Laboratory data

## La2Fe14B (4c site, for Fe, 298 K)
Measured results
quadrupole splitting: 0.09 mm/s

## KFe4S3(NO)7 (Fe(II) site, three of four Fe, for Fe)
Measured results
quadrupole splitting: 0.894 mm/s

## Ba1.16Fe2.32Ti5.68O16 (I4/m, ceramic, hollandite, Fe3+ doublet 2 (37%), unirradiated, for Fe, 300 K)
Measured results
quadrupole splitting: 0.56 mm/s

## Gd5Ge2Si1.2Sn0.8 (Pnma, powder, orthorhombic Gd5Si4 type, 8(d) sites, 79% area; magnetic splitting not resolved, for Gd, 4.2 K)
Measured results
quadrupole splitting: 0.53 mm/s

## PrSn3 (Pm-3m, AuCu3 type, for Sn, 1.5 to 298 K)
Measured results
quadrupole splitting: 1.1 mm/s

## Ca2.98Mn0.02Mg0.13Al0.20Ti0.58Fe1.49Si2.60O12 (powder, garnet, Fe3+ at tetrahedral Z site, for Fe, 298 K)
Measured results
quadrupole splitting: 1.208 mm/s

## K3Fe(CN)6 (for Fe, 298 K)
Measured results
quadrupole splitting: 0.28 mm/s

## TeO3 (for Te, 78 K)
Measured results
quadrupole splitting: 2.6 mm/s